As measured, Ca0.07Mn0.02Mg6.00Fe0.97Si8O22(OH)2 (P-cummingtonite) is found to have a unit cell of a = 9.485 Å, b = 18.001 Å, c = 5.292 Å.
As measured, PrBO3 (λ, aragonite type, 298 K) is found to have a unit cell of a = 5.771 Å, b = 5.067 Å, c = 8.133 Å.